Laboratory data

- Co0.4849Al0.5131 (Pm-3m, polycrystal, B2): density (lab-measured) 5916 kg/m³
- HgO (red): density (lab-measured) 11140 kg/m³
- Fe9Si6O20(OH)5 (P21/c, deerite): density (lab-measured) 3837 kg/m³
- Bi (293 K): density (lab-measured) 9802 kg/m³
- Cr7C3 (hexagonal): density (lab-measured) 6992 kg/m³
- Si (cubic): density (lab-measured) 2332 kg/m³
- Cu (solid at melting point, 1357 K): density (lab-measured) 8345 kg/m³
- Y (hexagonal): density (lab-measured) 4475 kg/m³
- B (tetragonal): density (lab-measured) 2340 kg/m³
- GaP (F-43m, sphalerite): density (lab-measured) 4131 kg/m³
- (ZrO2)0.879(Y2O3)0.121 (cubic): density (lab-measured) 5932 kg/m³
- Pb (Fm-3m, fcc, solid at the melting point, 600 K): density (lab-measured) 11020 kg/m³
- Al (standard conditions): density (lab-measured) 2700 kg/m³
- Al (labelled pure): density (lab-measured) 2710 kg/m³
- CaCO3 (orthorhombic, 298 K): density (lab-measured) 2930 kg/m³
- Pu (300 K): density (lab-measured) 19730 kg/m³
- Al2(WO4)3 (Pbcn): density (lab-measured) 5080 kg/m³
- Sb (solid at melting point, 904 K): density (lab-measured) 6580 kg/m³
- Ti (approximate, 293 K): density (lab-measured) 4500 kg/m³
- KH (298 K): density (lab-measured) 1470 kg/m³
- Pu (200 K): density (lab-measured) 19990 kg/m³
- Mn (approximate, 293 K): density (lab-measured) 7400 kg/m³
- ThSiO4 (P21/c, huttonite): density (lab-measured) 7200 kg/m³
- Tm2Ti2O7 (Fd-3m): density (lab-measured) 7010 kg/m³